[measured] Er3Fe5O12 (Ia-3d, garnet, theoretical density from lattice constant): density = 6.859 g/cm³
[measured] PuC (theoretical (full) density): density = 13.6 g/cm³
[measured] Ag3SbS3 (R3c, pyrargyrite): density = 5.875 g/cm³
[measured] Bi4Se2S (laitakarite): density = 7.93 g/cm³
[measured] KCNS: density = 1.91 g/cm³
[measured] Mo2N: density = 9.46 g/cm³
[measured] Fe3(AsO4)2(H2O)8 (symplesite): density = 2.889 g/cm³
[measured] Cu2S (chalcocite, 293 K): density = 5.6 g/cm³
[measured] CuDy3SiS7 (hexagonal, calculated from X-ray cell): density = 5.591 g/cm³
[measured] Pr2Pb(SiS4)2 (powder, X-ray density): density = 4.299 g/cm³
[measured] MnAl2O4 (galaxite): density = 4.04 g/cm³
[measured] Al2SiO4F2 (topaz, natural, 298 K): density = 3.531 g/cm³
[measured] SiC (listed among synthetic fibers, 296 K): density = 3.2 g/cm³
[measured] TiB: density = 4.565 g/cm³
[measured] CsEu(NH2)3 (C2/c, distorted perovskite): density = 3.68 g/cm³
[measured] BiPS4 (Ibca, directly measured density): density = 4.18 g/cm³